Experimental results

## Bi6.25La0.75Ti4NbO21
Lab-measured results
ferroelectric Curie temperature: 700 °C

## K0.5Bi0.5TiO3
Lab-measured results
ferroelectric Curie temperature: 380 °C

## LiNbO3 (stoichiometric, doped with 270 wt ppm Fe)
Lab-measured results
ferroelectric Curie temperature: 1198 °C

## K4Ru(CN)6(H2O)3
Lab-measured results
ferroelectric Curie temperature: -14.5 °C

## KNbO3 (tetragonal to cubic transition)
Lab-measured results
ferroelectric Curie temperature: 434 °C

## SbNbO4
Lab-measured results
ferroelectric Curie temperature: 403 °C

## Ba0.75Sr0.25TiO3 (perovskite)
Lab-measured results
ferroelectric Curie temperature: 25 °C

## Pb0.93La0.07(Zr0.65Ti0.35)0.9825O3 (film, polycrystalline, RF sputtered, target composition)
Lab-measured results
ferroelectric Curie temperature: 170 °C

## PbZr0.95Ti0.05O3 (film, rhombohedral, 350 nm thick film)
Lab-measured results
ferroelectric Curie temperature: 225 °C

## Pb(Mg0.33Ta0.67)O3 (perovskite)
Lab-measured results
ferroelectric Curie temperature: -98 °C

## BaTiO3 (perovskite, approximate, tetragonal to cubic)
Lab-measured results
ferroelectric Curie temperature: 120 °C

## Pb5W3O9F10
Lab-measured results
ferroelectric Curie temperature: 512 °C

## BiFeO3 (R3c, distorted perovskite, approximate)
Lab-measured results
ferroelectric Curie temperature: 830 °C

## PbTiO3 (bulk value, large-particle limit)
Lab-measured results
ferroelectric Curie temperature: 500 °C

## Sr2Ta1.6Nb0.4O7
Lab-measured results
ferroelectric Curie temperature: 400 °C

## Pb0.9Sn0.1Ti0.95Mn0.05O3 (ceramic, tetragonal perovskite, nominal composition, >95% dense)
Lab-measured results
ferroelectric Curie temperature: 440 °C

## Sr2Nb2O7 (ceramic)
Lab-measured results
ferroelectric Curie temperature: 1327 °C

## K0.45Sr0.55Nb1.55O4.65 (composition is that of the melt)
Lab-measured results
ferroelectric Curie temperature: 156 °C

## NH4HSO4 (upper transition; ferroelectric only down to -119 C)
Lab-measured results
ferroelectric Curie temperature: -3 °C

## BaTi0.89Sn0.11O3 (ceramic, rhombohedral-orthorhombic-tetragonal-cubic convergence)
Lab-measured results
ferroelectric Curie temperature: 40 °C

## Bi2WO6
Lab-measured results
ferroelectric Curie temperature: 935 °C

## CaBi4Ti4O15 (ceramic, Aurivillius, Mn-doped, textured 91%, TGG)
Lab-measured results
ferroelectric Curie temperature: 790 °C

## BaTiO3 (perovskite, tetragonal to cubic transition)
Lab-measured results
ferroelectric Curie temperature: 120 °C

## Bi4Ti3O12 (B2cb to intermediate Cmca phase)
Lab-measured results
ferroelectric Curie temperature: 670 °C

## K16.3Na8.3Ba75.4Nb175.4O526.2 (tungsten bronze)
Lab-measured results
ferroelectric Curie temperature: 420 °C

## LiTaO3
Lab-measured results
ferroelectric Curie temperature: 607 °C

## Li0.08(Na0.48K0.48)0.92NbO3 (ceramic)
Lab-measured results
ferroelectric Curie temperature: 468 °C

## Ba0.92Ca0.08Ti0.95Zr0.05O3 (ceramic, approximate)
Lab-measured results
ferroelectric Curie temperature: 110 °C

## BaTiO3 (ceramic, oxalate-route powder)
Lab-measured results
ferroelectric Curie temperature: 130 °C

## K4Fe(CN)6(H2O)3
Lab-measured results
ferroelectric Curie temperature: -22 °C

## Ba0.98Ca0.02Ti0.94Sn0.06O3 (tetragonal, with 0.1 wt% ZnO added)
Lab-measured results
ferroelectric Curie temperature: 89 °C

## BaTiO3 (anomalous crystals grown at 850 C, annealed at 1100 C)
Lab-measured results
ferroelectric Curie temperature: 80 °C